Experimental results

- YBaCuFeO5 (layered perovskite, collinear commensurate order, spiral order below about 230 K): Néel temperature (experimental) 440 K
- TbO2 (Fm-3m): Néel temperature (experimental) 3 K
- Sr2Fe2O5 (brownmillerite, approximate): Néel temperature (experimental) 700 K
- Pr0.6Ca0.4MnO3 (CE-type ordering; canted below about 40 K): Néel temperature (experimental) 170 K
- Tb: Néel temperature (experimental) 229.15 K
- BaMnF4 (weak ferromagnetism from spin canting): Néel temperature (experimental) 26 K
- YbPd2Sn (Fm-3m, L2_1 (Heusler)): Néel temperature (experimental) 0.23 K
- DyVO4: Néel temperature (experimental) 3.05 K
- FeGe (B35): Néel temperature (experimental) 389 K
- KFeF4: Néel temperature (experimental) 141.4 K
- FeF2 (P42/mnm, rutile, crystalline): Néel temperature (experimental) 78 K
- CeB6 (Pm-3m, CaB6 type): Néel temperature (experimental) 2.3 K
- HoB4 (P4/mbm, UB4 type): Néel temperature (experimental) 7 K
- GdRh2Si2 (I4/mmm, ThCr2Si2 type): Néel temperature (experimental) 107 K
- NdMnO3 (orthorhombic perovskite): Néel temperature (experimental) 85 K
- Mn0.84Cu0.16 (approximate): Néel temperature (experimental) 340 K
- TbCrO3 (N2, lower transition): Néel temperature (experimental) 4 K
- CeRu2Al10 (Cmcm, YbFe2Al10 type, unusual transition T0 to antiferromagnetic order): Néel temperature (experimental) 27 K
- CrAs (first-order transition): Néel temperature (experimental) 250 K
- Ho (P63/mmc, hcp, onset of spiral antiferromagnetic order): Néel temperature (experimental) 131 K
- LaMnO3.05 (10% Mn4+): Néel temperature (experimental) 140 K
- Cr3Te4 (monoclinic, also has a Curie point at 329 K): Néel temperature (experimental) 80 K
- Ho (incommensurate order; conical ferromagnetic at lower temperature): Néel temperature (experimental) 132 K
- CsNiF3 (hexagonal): Néel temperature (experimental) 2.7 K
- CsDy0.95Eu0.05(MoO4)2: Néel temperature (experimental) 1.226 K
- UP0.70Se0.30: Néel temperature (experimental) 90 K
- PrOs4As12 (skutterudite): Néel temperature (experimental) 2.2 K
- Cs2CuCl4: Néel temperature (experimental) 0.62 K
- GdPb3: Néel temperature (experimental) 17 K
- Ce2O3 (hexagonal): Néel temperature (experimental) 8.5 K
- CsMnI3 (upper of two successive magnetic transitions (TN1)): Néel temperature (experimental) 11.42 K
- RbFeF3 (perovskite, becomes ferrimagnetic below 87 K): Néel temperature (experimental) 103 K